Measured properties

AlB2 (298 K) was studied experimentally, and its formation enthalpy equals -16 kcal/mol. FeTe2 (298 K) was studied experimentally, and its formation enthalpy equals -17.2 kcal/mol. As measured, ErH2 (from dissociation pressures) is found to have a formation enthalpy of -53.5 kcal/mol. As measured, ZnI2 is found to have a formation enthalpy of -49 kcal/mol. KHSO4 (γ) was studied experimentally, and its formation enthalpy equals -276.85 kcal/mol. As measured, Na2O2 is found to have a formation enthalpy of -122 kcal/mol. As measured, Lu2O3 (body-centred cubic, 298.15 K) is found to have a formation enthalpy of -448.9 kcal/mol. As measured, HgSe (298 K) is found to have a formation enthalpy of -10.35 kcal/mol. As measured, Hg2I2 (298 K) is found to have a formation enthalpy of -28.88 kcal/mol. As measured, ZnTe (298 K) is found to have a formation enthalpy of -28.1 kcal/mol. BaSO4 (298.16 K) was studied experimentally, and its formation enthalpy equals -345.3 kcal/mol. As measured, LiI(H2O)2 (298 K) is found to have a formation enthalpy of -213.03 kcal/mol.